| formula | linear thermal expansion coefficient [10⁻⁶/K], lab-measured |
|---|---|
| Al (commercial purity 99.5%, 293 K) | 23.5 |
| ZnTe (negative minimum of expansion, 28 K) | -0.68 |
| LaFeO3 (oxygen-nonstoichiometric (3-δ), may include chemical expansion, 298 to 1073 K) | 9.7 |
| TiO2 (along c, 313 K) | 9.2 |